Measured properties

Os by measurement -> bulk modulus 418 GPa
CaAl2Si2O8 (adiabatic, 298 K) by measurement -> bulk modulus 92 GPa
U (Cmcm, α) by measurement -> bulk modulus 113 GPa
Al2O3 (ceramic, sintered) by measurement -> bulk modulus 263 GPa
MgAl2O4 (isothermal, isotropic average from single-crystal moduli, 1000 K) by measurement -> bulk modulus 184 GPa
TiO2 (rutile) by measurement -> bulk modulus 210 GPa
BaSO4 (Pnma, barite, Reuss value from single-crystal elastic constants, 298 K) by measurement -> bulk modulus 59 GPa
Pb (Fm-3m, fcc, 298 K) by measurement -> bulk modulus 45 GPa